composition & method & spin-orbit splitting of the valence band [meV] \\
\hline
CuCl (F-43m, zincblende, magnitude; inverted order, Γ7 above Γ8, 4 K) & experiment & 60 \\
GaN (P63mc, wurtzite) & experiment & 15 \\
GaN (P63mc, wurtzite, recommended value, approximate) & experiment & 17 \\
CdSe & experiment & 423 \\
GaN (P63mc, wurtzite) & experiment & 16 \\
GaN (film, cubic (β), on MgO) & experiment & 17 \\
Ge (cubic) & experiment & 290 \\
CuCl (approximate; inverted order, Γ7 above Γ8) & experiment & -60 \\
ZnO (P63mc, wurtzite, from quasi-cubic model; sign disputed) & experiment & 16 \\
CdS (P63mc, wurtzite, 80 K) & experiment & 62 \\
AlN (P63mc, wurtzite, derived from free exciton transition energies, 298 K) & experiment & 14 \\
GaN (F-43m, film, zincblende, 10 K) & experiment & 20 \\
CuBr (F-43m, zincblende, 4 K) & experiment & 150 \\